Task: give the experimental result for CoO (very approximate, Curie-Weiss law poorly obeyed).
Answer: Curie-Weiss temperature -300 K